Experimental results

| formula | monoclinic angle β [°], experimental |
|---|---|
| La2Be2O5 (monoclinic) | 91.55 |
| Zr(HPO4)2(H2O) (powder, α, P21/n setting) | 101.69 |